Reported measurements

TlBiSe2 (R-3m, rhombohedral) | measured | unit cell a = 4.24 Å, c = 22.33 Å
Nd2O3 (hexagonal) | measured | unit cell a = 3.831 Å, c = 5.998 Å
(NH4)5P3O10(H2O) | measured | unit cell a = 10.949 Å, b = 10.377 Å, c = 6.426 Å
Mg0.42Mn1.74Al0.84O4 (spinel, at onset of tetragonal distortion) | measured | unit cell a = 8.32 Å